Experimental results

In the laboratory, YbAl3 (Pm-3m, AuCu3 type) shows a unit cell of a = 4.2 Å.
According to lab measurements, TiFeGe2 (polycrystal, ZrCrSi2 type) has a unit cell of a = 9.85 Å, b = 8.85 Å, c = 7.83 Å.